In the laboratory, Hg (β, tetragonal, for Hg-Hg, 77 K) shows a bond length of 2.825 Å.

In the laboratory, SmOCl (P4/nmm, PbFCl type, set of four equal M-Cl bonds, for Sm-Cl) shows a bond length of 3.11 Å.

In the laboratory, ZnF2(Pb5(CrO4)3SiO4)2 (P-1, hemihedrite, Si-O(16), for Si-O) shows a bond length of 1.62 Å.

In the laboratory, SiO2 (amorphous, film, thermally grown, for Si-O) shows a bond length of 1.62 Å.

According to lab measurements, Al2SiO4F2 (topaz, mean of four Al-O, octahedral Al, for Al-O) has a bond length of 1.895 Å.

According to lab measurements, NaF (for Na-F) has a bond length of 2.3166 Å.

In the laboratory, MoO3 (shortest of several Mo-O distances, terminal oxygen, for Mo-O) shows a bond length of 1.671 Å.

In the laboratory, AlPO4(H2O)1.5 (Pbca, mean for P(1) tetrahedron, for P-O) shows a bond length of 1.525 Å.

In the laboratory, Tl2NaRhF6 (Fm-3m, powder, elpasolite, for Rh-F) shows a bond length of 1.99 Å.

In the laboratory, Li7Si2 (Pbam, for Li-Li) shows a bond length of 2.492 Å.

According to lab measurements, K4Nb6Cl18 (terminal Cl, for Nb-Cl) has a bond length of 2.6 Å.

According to lab measurements, Tl2BeF4 (for Be-F) has a bond length of 1.61 Å.

In the laboratory, Cd2Bi2O4Br2 (4 neighbours, for Cd-O) shows a bond length of 2.28 Å.

In the laboratory, SrSi2 (cP12, for Si-Si) shows a bond length of 2.41 Å.

In the laboratory, Co(NH3)6HgCl5 (for Co-N) shows a bond length of 1.96 Å.

In the laboratory, Mg2P2O7 (β, mean over all PO4 tetrahedra, for P-O) shows a bond length of 1.54 Å.

According to lab measurements, MnAs (P63/mmc, NiAs type, for Mn-As) has a bond length of 2.57 Å.

In the laboratory, Rb (for Rb-Rb, 293 K) shows a bond length of 4.95 Å.

In the laboratory, La2NiO4 (K2NiF4 type, four short bonds of elongated octahedron, for Ni-O, in the basal plane) shows a bond length of 1.93 Å.

According to lab measurements, MnBr2 (CdX2 type, for Mn-Br) has a bond length of 2.727 Å.

In the laboratory, Ba2FeMoO6 (I4/mmm, tetragonal double perovskite, equatorial O2, four bonds, for Mo-O, 290 K) shows a bond length of 1.965 Å.

According to lab measurements, BaPb0.75Bi0.25O3 (I4/mcm, tetragonal perovskite, Bi/Pb-O2, four bonds, for Bi/Pb-O, in the basal plane, 300 K) has a bond length of 2.16 Å.

According to lab measurements, Cs3Nb2Cl9 (Cs3Cr2Cl9 type, metal-metal distance within Nb2X9 dimer, for Nb-Nb) has a bond length of 2.7 Å.

According to lab measurements, SmLiO2 (P21/c, powder, δ, shortest of five, for Li-O) has a bond length of 1.9 Å.